Experimental results

Q: What refractive index has been measured for KAl2(PO4)2F(H2O)4 (at 589 nm, middle principal value)?
A: 1.53.

Q: What refractive index has been measured for TiO2 (P42/mnm, film, rutile, polycrystalline film)?
A: 2.73.

Task: give the experimental result for MoSi2 (along c).
Answer: refractive index 4.732

Q: What refractive index has been measured for MnCO3 (R-3c, at 589 nm, rhodochrosite, in the basal plane)?
A: 1.82.

Q: What refractive index has been measured for CaCO3 (Pnma, at 486 nm, aragonite, greatest principal value)?
A: 1.6951.

Task: give the experimental result for YVO4 (typical value, along c).
Answer: refractive index 2.16

Q: What refractive index has been measured for CdHg(SCN)4 (at 530 nm, along c, 300 K)?
A: 1.792.

Task: give the experimental result for Na2SO4 (at 589 nm, thenardite, least principal value).
Answer: refractive index 1.471